Measured properties

composition, source, defect level above the valence band [eV]
"CdSe (single donor (0/+), for Fe)", measured, 0.64
"GaAs (acceptor, for Cu-Cu pair)", measured, 0.24
"GaAs (HL1 level, thermal emission enthalpy, for Cr, 330 to 370 K)", measured, 0.89
"SiC (acceptor, for Al)", measured, 0.27
"GaP (acceptor, neutral to singly ionized (0/-), substitutional Ga site, for Cr)", measured, 1.13
"CdSe (single donor (0/+), for V)", measured, 1.4
"C (diamond, donor, aggregated nitrogen, for nitrogen A centre)", measured, 1.4
"Si (double acceptor, 0/-, substitutional, for Zn)", measured, 0.32
"Si (electron-irradiated p-type float-zone, tentative assignment, for Bi-Bs pair)", measured, 0.342
"GaN (acceptor, one of five Zn levels, for Zn)", measured, 0.65
"GaAs (hole trap HD1, plastically deformed, p-type, for dislocation)", measured, 0.37
"Si (acceptor, shallow, for B)", measured, 0.045
"GaAs (hole trap, Mo on Ga site, tentative assignment, for Mo)", measured, 0.92
"Ge (acceptor, for Hg)", measured, 0.089
"GaAs (deep acceptor, for Ni)", measured, 0.21
"SiC (P63mc, 4H, donor, for V)", measured, 1.4
"Sn (α, acceptor, for Al)", measured, 0.005
"Si (substitutional, donor, +/0 transition, thermal activation energy, for Cu)", measured, 0.207
"Si (approximate, for FeB pair)", measured, 0.1
"Ge (acceptor, upper of two levels, for Ni)", measured, 0.44
"Si (donor, +/0 transition, for divacancy)", measured, 0.2
"Si (<100> pair, metastable at room temperature, for Fe-Al pair)", measured, 0.13
"Si (acceptor, ionization energy, for B)", measured, 0.045
"GaAs (acceptor, for Ga vacancy)", measured, 0.18